Experimental results

| formula | Seebeck coefficient [μV/K], experimental |
|---|---|
| Mo (273 K) | 4.7 |
| Sb (mean over 0-100 C, 273 to 373 K) | 43 |
| Pb0.98K0.02Te0.70Se0.25S0.05 (4.3e+19 carriers per cm³, p-type, K-doped; carrier density at room temperature, 750 K) | 313 |
| V (200 K) | 0.72 |
| BiCuSeO (2.8e+17 carriers per cm³, undoped, p-type, 300 K) | 620 |
| Cu2SnTe3 (p-type sample, 300 K) | 30 |
| Tl2Ba2Ca0.9Y0.1Cu1.92Co0.08O8 (ceramic, Tl-2212, nominal cations, 300 K) | 12 |
| Ba8Al14Si31 (1e+21 carriers per cm³, 400 K) | -68 |
| Pb (550 K) | -1.7 |
| Ti0.4Sc0.6NiSn (half-Heusler, 90 K) | 4 |
| Mo (1000 K) | 17 |
| Ag2Te (2.3e+17 carriers per cm³, β, n-type, listed composition Ag1.98Te0.91, 298 K) | -164 |
| V (273 K) | 1 |
| Pb0.975K0.025Te0.70Se0.25S0.05 (7.7e+19 carriers per cm³, p-type, K-doped, 298 K) | 41 |
| NiCo2S4 (Fd-3m, spinel, 298 K) | -18 |
| Rh (Fm-3m, A1 (fcc), absolute) | 1 |
| Y (older Pb reference scale, along c, 200 K) | -3.2 |
| NbGe2 (P6222, CrSi2 type) | 12 |
| Mn (273 K) | -10 |
| Sb (300 K) | 43 |
| Tl2Ba2CaCu2O8 (ceramic, Tl-2212, nominal cations, 300 K) | 1 |
| Rh | 1.2 |
| La (100 K) | 0.1 |
| Au (1273.1 K) | 4.1 |